| Material | $E_g$ (eV) |
|---|---|
| U3Si2 | 0 |
| SiO2 | 9.0 |
| CeRuSi | 0 |
| Na2Ba6Si46 | 0 |